Measured properties

- Ag (mean over range, 273 to 373 K): heat capacity (experimental) 25 J/(mol K)
- Hf (298 K): heat capacity (experimental) 26 J/(mol K)